Values from experiment

## MnWO4 (huebnerite)
Lab-measured results
monoclinic angle β: 90.88 °

## Ce2Al(SiO4)2(OH) (törnebohmite)
Lab-measured results
monoclinic angle β: 112.04 °

## Cs4Si2Se8 (monoclinic)
Lab-measured results
monoclinic angle β: 121.83 °

## Sr2Al(PO4)2(OH) (goedkenite)
Lab-measured results
monoclinic angle β: 113.7 °